Experimental results

| composition | activation energy of diffusion [eV], experimental |
|---|---|
| Zr0.85Ca0.15O1.85 (low-temperature regime, self-diffusion, approximate, for O) | 1.5 |
| NaCl (intrinsic range, roughly corrected for vacancy-pair contribution, for Na) | 1.95 |
| FeO (for Fe, 873 to 1183 K) | 1.08 |
| Ti (β, for C, 1573 to 1873 K) | 0.98003 |
| CdSe (Cd-saturated, for Cd, 818 to 1212 K) | 1.68 |
| Pd (bulk self-diffusion, for Pd) | 2.77 |
| Ge (for Ge) | 3.13 |
| Si (positively charged hydrogen, for H, 1365 to 1473 K) | 0.48 |
| Si (migration enthalpy of interstitial metal, intrinsic silicon, approximate, for Co) | 0.4 |
| H2O (ice, self-diffusion, approximate rounded value, for H2O, 213 to 273 K) | 0.6 |
| Si (interstitial Cr, for Cr, 300 to 673 K) | 0.79 |
| Ni (Fm-3m, fcc, for Ni) | 2.88 |